PtSi is a metal (E_g = 0 eV). The conduction band of PtS lies approximately 0.64 eV above its valence band.